Laboratory data

Ba2BiInS5 (Cmc21, shortest Bi-S bond, to apical S3, for Bi-S) by measurement -> bond length 2.581 Å
LaMo6S8 (R-3, rhombohedral, shortest distance from M atom in site 1, for La-S) by measurement -> bond length 2.827 Å
PuGe2 (I41/amd, ThSi2 type, for Ge-Ge) by measurement -> bond length 2.36 Å
BiOF (P4/nmm, PbFCl type, for Bi-F) by measurement -> bond length 2.75 Å